Task: give the experimental result for Li3AlF6 (298 K).
Answer: standard entropy 187.9 J/(mol K)

Q: What standard entropy has been measured for CaSO4 (anhydrite, 298 K)?
A: 106.9 J/(mol K).